- Na2Fe2F7 (weberite): magnetic order (measured) ferrimagnetic
- Fe2O3 (α (hematite), canted): magnetic order (measured) antiferromagnetic
- Co2SiO4 (Pnma, olivine): magnetic order (measured) antiferromagnetic
- Cd2Ru2O7 (pyrochlore): magnetic order (measured) antiferromagnetic
- BiCoO3 (tetragonal perovskite, C-type): magnetic order (measured) antiferromagnetic
- Pd2MnIn (type II fcc antiferromagnetic structure): magnetic order (measured) antiferromagnetic
- Fe2N0.78 (hcp): magnetic order (measured) ferromagnetic
- Ho1.2Mo6S8: magnetic order (measured) ferromagnetic
- La0.45Sr0.55MnO3 (film, assigned A-type, 100 nm epitaxial film on SrTiO3 (001), strained): magnetic order (measured) antiferromagnetic
- Ti0.6Fe0.4O2 (monolayer, exfoliated titania nanosheets, at room temperature, 298 K): magnetic order (measured) ferromagnetic
- Fe10S11 (11c pyrrhotite, weak ferrimagnetism superimposed): magnetic order (measured) antiferromagnetic
- Dy (P63/mmc, hcp, below 85 K): magnetic order (measured) ferromagnetic